Measured properties

- Mg2FPO4 (wagnerite): density (experimental) 3.1 g/cm³